{"formula": "LaVO3 (orthorhombic perovskite, Pbnm, 298 K)", "source": "experimental", "unit cell": "a = 5.547 Å, c = 7.851 Å"}
{"formula": "GdC2 (I4/mmm, CaC2 type)", "source": "experimental", "unit cell": "a = 3.71 Å, c = 6.26 Å"}
{"formula": "Mn3Zn0.93N (Pm-3m, polycrystal, antiperovskite, paramagnetic cubic phase, 300 K)", "source": "experimental", "unit cell": "a = 3.898 Å"}
{"formula": "Tl2Ba2Ca2Cu3O10 (tetragonal cell)", "source": "experimental", "unit cell": "a = 3.85 Å, c = 35.7 Å"}
{"formula": "Rb3H(SeO4)2 (R-3m, 455 K)", "source": "experimental", "unit cell": "a = 6.118 Å, c = 22.674 Å"}
{"formula": "KFe3AlSi3O10(OH)2 (1M mica)", "source": "experimental", "unit cell": "b = 9.33 Å"}
{"formula": "V45Ni40Si15 (R-3, R-phase, approximate composition, hexagonal axes)", "source": "experimental", "unit cell": "a = 10.82 Å, c = 19.1 Å"}
{"formula": "Ce1.25Bi3.78S8", "source": "experimental", "unit cell": "a = 16.55 Å, b = 4.05 Å, c = 21.52 Å"}
{"formula": "Na3.12Eu2.88AlP4 (hexagonal, 200 K)", "source": "experimental", "unit cell": "a = 9.322 Å, c = 7.288 Å"}
{"formula": "Pr (ABAC hexagonal, 298 K)", "source": "experimental", "unit cell": "a = 3.67 Å"}
{"formula": "UVO5", "source": "experimental", "unit cell": "a = 4.12 Å, b = 7.19 Å, c = 12.31 Å"}
{"formula": "CuI (α, high-temperature phase)", "source": "experimental", "unit cell": "a = 6.15 Å"}